## UTi2O6 (brannerite)
Measured results
unit cell: a = 9.87 Å, b = 3.76 Å, c = 6.95 Å

## RuSr1.5Ca0.5PbCu2O8 (polycrystal, 1212 type, tetragonal, oxygen-deficient (8-delta), annealed at 890 C, <3% SrRuO3 impurity)
Measured results
unit cell: a = 3.92 Å, c = 11.76 Å

## Ca10(SiO4)3(SO4)3Cl2 (P63/m, ellestadite-Cl)
Measured results
unit cell: a = 9.677 Å, c = 6.859 Å

## HfSe2 (hexagonal)
Measured results
unit cell: a = 3.75 Å

## Al0.48In0.52As
Measured results
unit cell: a = 5.87 Å

## RaF2 (Fm-3m, fluorite type (C1))
Measured results
unit cell: a = 6.381 Å

## GaSc (BCr type)
Measured results
unit cell: a = 4.023 Å, b = 10.212 Å, c = 3.894 Å

## Sn(GaCl4)2 (powder)
Measured results
unit cell: a = 12.217 Å, b = 10.303 Å, c = 20.297 Å

## Na3PdF6 (powder, cryolite type)
Measured results
unit cell: a = 5.54 Å, b = 5.78 Å, c = 8.22 Å

## In4(P2S6)3 (low-temperature monoclinic)
Measured results
unit cell: a = 6.842 Å, b = 10.528 Å, c = 18.266 Å

## Ni4.6Si2B (I4/mcm, W5Si3 type)
Measured results
unit cell: a = 8.632 Å, c = 4.29 Å

## Ba(AuF6)2 (powder)
Measured results
unit cell: a = 9.901 Å

## CeMn2Si2 (I4/mmm, powder, ThCr2Si2 type)
Measured results
unit cell: a = 4.01 Å, c = 10.523 Å

## Al (extrapolated to 0 K, 0 K)
Measured results
unit cell: a = 4.032 Å

## Fe0.902Sn0.098 (α solid solution)
Measured results
unit cell: a = 2.931 Å

## TiSe (P63/mmc, NiAs type (B8))
Measured results
unit cell: a = 3.56 Å, c = 6.22 Å

## NaBr (rock salt)
Measured results
unit cell: a = 5.973 Å

## In0.25MoSe2 (P63/mmc)
Measured results
unit cell: a = 3.291 Å, c = 12.929 Å

## Pu (γ, phase stable above 215 C)
Measured results
unit cell: a = 3.159 Å, b = 5.768 Å, c = 10.162 Å

## Sr2FeMoO6 (double perovskite)
Measured results
unit cell: a = 5.58 Å, c = 7.9 Å

## CuLu3.33Pb1.5Se7 (monoclinic)
Measured results
unit cell: a = 13.404 Å, b = 4.031 Å, c = 12.475 Å

## BaGa2Ge2O8 (feldspar)
Measured results
unit cell: a = 8.898 Å, b = 13.528 Å, c = 14.906 Å

## UO3(H2O)2 (β)
Measured results
unit cell: a = 13.98 Å, b = 16.66 Å, c = 14.74 Å

## KNbO3 (cubic perovskite, treated as cubic, small rhombohedral strain neglected)
Measured results
unit cell: a = 4.02 Å